Experimental results

| compound | unit cell, measured |
|---|---|
| NbB (orthorhombic) | a = 3.298 Å, b = 8.714 Å |
| NaCa2Mg4FeAl2Si6O22(OH)2 (magnesio-hastingsite, 298 K) | a = 9.84 Å, b = 17.97 Å, c = 5.3 Å |
| O (Pm-3n, γ, low-temperature solid) | a = 6.83 Å |
| ZnO (bulk) | c = 5.207 Å |
| As4S5 (uzonite) | a = 7.94 Å, b = 8.08 Å, c = 7.1 Å |
| ZrTiAs (I4/mmm, La2Sb type) | a = 3.793 Å, c = 14.802 Å |
| MnSe (F-43m, β, zinc blende) | a = 5.88 Å |
| Cs2CdCl4 (H, beta-K2SO4 type, high-temperature modification) | b = 7.833 Å |
| PbO2 (α-PbO2) | a = 4.95 Å, b = 5.95 Å, c = 5.5 Å |
| SiO2 (α-quartz (low temperature)) | a = 4.913 Å, c = 5.405 Å |
| HoMn2Si2 (I4/mmm, powder, ThCr2Si2 type) | a = 3.909 Å, c = 10.424 Å |
| Al2Si2O5(OH)4 (nacrite, monoclinic) | a = 8.909 Å, b = 5.146 Å, c = 15.697 Å |